Laboratory data

[lab-measured] Ge (298 K): electron mass = 0.12 m_e
[lab-measured] InSb (n-type, 298 K): electron mass = 0.013 m_e
[lab-measured] CdIn2Te4 (approximate): electron mass = 0.15 m_e
[lab-measured] GaAs (conductivity (motion) effective mass): electron mass = 0.068 m_e
[lab-measured] InP (density-of-states): electron mass = 0.077 m_e
[lab-measured] PbTe (transverse, 298 K): electron mass = 0.029 m_e
[lab-measured] Bi0.912Sb0.088 (9e+13 carriers per cm³, cyclotron mass at Fermi level, L-point ellipsoid axis, along C2): electron mass = 0.016 m_e
[lab-measured] SnO2 (P42/mnm, longitudinal): electron mass = 0.23 m_e